As measured, V5Si3 (298 K) is found to have a formation enthalpy of -393 kJ/mol.
MgAl2O4 (Fd-3m, spinel, 298 K) was studied experimentally, and its formation enthalpy equals -2300.3 kJ/mol.
AgNO3 (298 K) was studied experimentally, and its formation enthalpy equals -120.5 kJ/mol.
As measured, La2Te4O11 (298.15 K) is found to have a formation enthalpy of -3116.5 kJ/mol.
As measured, ScN (cubic, 298 K) is found to have a formation enthalpy of -313.8 kJ/mol.
BeSO4 (298 K) was studied experimentally, and its formation enthalpy equals -1201 kJ/mol.
Na2SeO3 was studied experimentally, and its formation enthalpy equals -963.6 kJ/mol.
As measured, B2O3 (amorphous, glass, 298 K) is found to have a formation enthalpy of -1252.2 kJ/mol.